formula & method & Pockels coefficient [pm/V] \\
\hline
ZnS (P63mc, wurtzite, r33) & experiment & 1.8 \\
LiNbO3 (at 633 nm, r33, unclamped, static field) & experiment & 32.2 \\
(NH4)2Cd2(SO4)3 (at 546 nm, langbeinite, r41, unclamped) & experiment & 0.7 \\
ZnS (at 600 nm, linear coefficient) & experiment & 2.1 \\
LiTaO3 (at 633 nm, r13, used for 4.2 GHz) & experiment & 7.5 \\
LiNbO3 (at 633 nm, r22, low frequency, unclamped) & experiment & 6.8 \\
LiNbO3 (r42, 298 K) & experiment & 28 \\
LiNbO3 (R3c, at 633 nm, lithium niobate type, r51, clamped) & experiment & 28 \\